When Ce3Bi4Pt3 (approximate, twice the activation energy, above about 50 K, activated resistivity) is measured, the band gap is 0.009 eV.

Researchers measured Mg0.11Zn0.89O (film, epitaxial film, 300 K) and found that its band gap is 3.5 eV.

Researchers measured WO3 and found that its band gap is 2.5 eV.

When RuTe2 is measured, the band gap is 0.2 eV.

Researchers measured Sn24P19.3Br8 (298 K) and found that its band gap is 0.1 eV.

Researchers measured Ba4Ge3S9Cl2 (hexagonal) and found that its band gap is 2.9 eV.

When ZnSb (Pbca, orthorhombic, indirect) is measured, the band gap is 0.5 eV.

When AlSb (F-43m, sphalerite, indirect, minimum at X, 300 K) is measured, the band gap is 1.5 eV.

Researchers measured CdS (F-43m, zincblende, direct, 300 K) and found that its band gap is 2.5 eV.

Researchers measured PbS (200 K) and found that its band gap is 0.4 eV.

Researchers measured Pb3Bi4Se9 and found that its band gap is 0.2 eV.

When CdS (film, CdCl2-annealed, lower of two fitted transitions, electrolyte electroabsorbance) is measured, the band gap is 2.5 eV.